Experimental results

Pu (ε, 753 to 913 K) by measurement -> linear thermal expansion coefficient 25.6 10⁻⁶/K
Mg (473 K) by measurement -> linear thermal expansion coefficient 27 10⁻⁶/K
Al2O3 (ceramic, dense alumina) by measurement -> linear thermal expansion coefficient 8 10⁻⁶/K
SrZrO3 (298 to 1273 K) by measurement -> linear thermal expansion coefficient 10.8 10⁻⁶/K
Pr0.8Sr0.2Co0.2Fe0.8O3 (perovskite, temperature range not clearly stated) by measurement -> linear thermal expansion coefficient 12.8 10⁻⁶/K
MgO (polycrystal, hot-pressed) by measurement -> linear thermal expansion coefficient 12 10⁻⁶/K
Fe (Fm-3m, fcc (γ), 1184 to 1665 K) by measurement -> linear thermal expansion coefficient 22 10⁻⁶/K
As (R-3m, A7, in the basal plane) by measurement -> linear thermal expansion coefficient 5 10⁻⁶/K
Fe (thermocouple wire, technically pure, 293 to 873 K) by measurement -> linear thermal expansion coefficient 14.6 10⁻⁶/K
Cu0.53Ni0.47 (300 K) by measurement -> linear thermal expansion coefficient 16 10⁻⁶/K
PuO2 (348 to 1048 K) by measurement -> linear thermal expansion coefficient 11.16 10⁻⁶/K
FeO (Fm-3m, NaCl type, mean coefficient on heating, labelled alpha-1000) by measurement -> linear thermal expansion coefficient 15.2 10⁻⁶/K